{"formula": "GaN (chemically cleaned, air-exposed surface, with Al)", "source": "lab-measured", "Schottky barrier for electrons [eV]": 0.8}
{"formula": "Ge (n-type, with Ag, 300 K)", "source": "lab-measured", "Schottky barrier for electrons [eV]": 0.54}
{"formula": "ZnS (n-type; average where reported values spread, with Pt, 300 K)", "source": "lab-measured", "Schottky barrier for electrons [eV]": 1.8}
{"formula": "Si (n-type, cleaved surface, metal deposited in UHV, with Cr)", "source": "lab-measured", "Schottky barrier for electrons [eV]": 0.57}
{"formula": "GaAs (vacuum-cleaved surface, with Be, 298 K)", "source": "lab-measured", "Schottky barrier for electrons [eV]": 0.82}
{"formula": "SiO2 (amorphous, film, with Pt)", "source": "lab-measured", "Schottky barrier for electrons [eV]": 4.3}
{"formula": "Si (n-type, typical value, with Cu)", "source": "lab-measured", "Schottky barrier for electrons [eV]": 0.6}
{"formula": "TiO2 (35 nm sputtered Au, in air, barrier raised by adsorbed oxygen, with Au, 401 K)", "source": "lab-measured", "Schottky barrier for electrons [eV]": 1.2}
{"formula": "Si (n-type Si, contact is silicide formed by reaction of the metal, with Er)", "source": "lab-measured", "Schottky barrier for electrons [eV]": 0.39}
{"formula": "SiC (P63mc, 4H, Si face, zero-field barrier, with Ti)", "source": "lab-measured", "Schottky barrier for electrons [eV]": 1.1}
{"formula": "GaAs (film, 1e+16 carriers per cm³, MOCVD-grown GaAs, metal deposited in UHV, with Ni)", "source": "lab-measured", "Schottky barrier for electrons [eV]": 0.83}
{"formula": "GaAs (before heat treatment, with Al, 298 K)", "source": "lab-measured", "Schottky barrier for electrons [eV]": 0.8}
{"formula": "GaN ((0001) face, laterally homogeneous, image-force corrected, with Ti)", "source": "lab-measured", "Schottky barrier for electrons [eV]": 0.57}
{"formula": "SrTiO3 ((001) face, n-type, 0.01 wt% Nb-doped, with SrRuO3, 298 K)", "source": "lab-measured", "Schottky barrier for electrons [eV]": 1.5}
{"formula": "GaAs (film, (100) face, undoped MBE film, Ga-rich (4x6) surface, with Ag)", "source": "lab-measured", "Schottky barrier for electrons [eV]": 0.97}
{"formula": "GaN (film, 5e+16 carriers per cm³, n-type, MBE, surface anodized in NaOH solution, with Ni)", "source": "lab-measured", "Schottky barrier for electrons [eV]": 0.86}
{"formula": "Ge (n-type, highest reported value, with Ni, 300 K)", "source": "lab-measured", "Schottky barrier for electrons [eV]": 0.49}
{"formula": "Ge (n-type, with W)", "source": "lab-measured", "Schottky barrier for electrons [eV]": 0.52}
{"formula": "Si (n-type Si, with HfSi)", "source": "lab-measured", "Schottky barrier for electrons [eV]": 0.45}
{"formula": "GaAs (film, 1e+16 carriers per cm³, effective barrier height, Si-doped n-type epilayer, unbombarded control diodes, ideality factor 1.01-1.02, with Pd)", "source": "lab-measured", "Schottky barrier for electrons [eV]": 0.92}
{"formula": "Ta2O5 (amorphous, film, effective barrier, bottom interface, CVD Ta2O5 on W, with W)", "source": "lab-measured", "Schottky barrier for electrons [eV]": 0.67}
{"formula": "GaAs (5e+16 carriers per cm³, with W, 300 K)", "source": "lab-measured", "Schottky barrier for electrons [eV]": 0.77}
{"formula": "TiO2 (approximate, junction annealed in air at 250 C, with Ag)", "source": "lab-measured", "Schottky barrier for electrons [eV]": 0.9}
{"formula": "Si (n-type, typical value, with Au)", "source": "lab-measured", "Schottky barrier for electrons [eV]": 0.8}